SiO2 (α-cristobalite) was studied experimentally, and its melting point equals 1710 °C.

As measured, K3VCl6 is found to have a melting point of 722 °C.

HgIBr (orthorhombic) was studied experimentally, and its melting point equals 229 °C.

As measured, Te (hexagonal) is found to have a melting point of 449 °C.

Au (IPTS-68 scale) was studied experimentally, and its melting point equals 1064.4 °C.

As measured, GdB6 (incongruent, approximate) is found to have a melting point of 2500 °C.

ZrB2 (hexagonal, approximate) was studied experimentally, and its melting point equals 3200 °C.

As measured, RhSb3 (incongruent (peritectic)) is found to have a melting point of 900 °C.

Ca5(VO4)3F was studied experimentally, and its melting point equals 1420 °C.

Al4SiO8 (mullite, white fused mullite, 77.7% Al2O3) was studied experimentally, and its melting point equals 1850 °C.

FeO (wuestite) was studied experimentally, and its melting point equals 1377 °C.

As measured, Mg2WO5 (monoclinic) is found to have a melting point of 1460 °C.

Al(ClO4)3(H2O)6 was studied experimentally, and its melting point equals 121 °C.

NaOH was studied experimentally, and its melting point equals 315 °C.

As measured, YSb is found to have a melting point of 2310 °C.

As measured, Ag1.9Te (high Ag1.9Te, incongruent) is found to have a melting point of 460 °C.

K2Ca2(SO4)3 (incongruent) was studied experimentally, and its melting point equals 1010.6 °C.

MgSiO3 (clinoenstatite) was studied experimentally, and its melting point equals 1577 °C.

Ag0.972Pt0.028 was studied experimentally, and its melting point equals 980 °C.

BeO (ceramic, hexagonal) was studied experimentally, and its melting point equals 2520 °C.

As measured, CuMg2 is found to have a melting point of 566 °C.

AgMg was studied experimentally, and its melting point equals 820 °C.

As measured, BaB6 is found to have a melting point of 2070 °C.

NH4TaCl6 (table footnote: melts with decomposition) was studied experimentally, and its melting point equals 304 °C.